Laboratory data

Experiment gives Al2O3 (amorphous, film) a static permittivity of 8.

Experiment gives Sr2Nb2O7 (ceramic, at 1 kHz, undoped, about 92% dense, 293 K) a static permittivity of 53.

Experiment gives PbZr0.54Ti0.46O3 (film, perovskite, polycrystalline unoriented sputtered film, annealed) a static permittivity of 800.

Experiments find that Ho2BaCuO5 (ceramic, microwave frequency) has a static permittivity of 15.3.

Experiment gives ZnSe (cubic, 300 K) a static permittivity of 9.1.

Experiments find that Mg2SiO4 (forsterite, 293 K) has a static permittivity of 6.4.

Experiments find that LiNbO3 (unclamped, along c) has a static permittivity of 28.1.

Experiment gives Ca0.68Nd0.08Sm0.2Ti0.8Al0.2O3 (ceramic, microwave frequency) a static permittivity of 58.

Experiments find that CaTiO3 (298 K) has a static permittivity of 168.

Experiments find that Sr4K2Nb10O30 (along c, 298 K) has a static permittivity of 400.

Experiment gives (NH4)H2PO4 (clamped, high frequency, in the basal plane) a static permittivity of 58.

Experiment gives BaTiO3 (ceramic, poled ceramic, eps33, along poling axis, along c) a static permittivity of 1700.